In the laboratory, Ta (film, initial heat, evaporated film, for N2) shows a heat of adsorption of 140 kcal/mol.